Laboratory data

Researchers measured Fe (polycrystal, Armco iron, commercial purity, 273 K) and found that its thermal conductivity is 74 W/(m K).
Researchers measured Si (1.7e+19 carriers per cm³, lattice part, doped, 298 K) and found that its thermal conductivity is 100 W/(m K).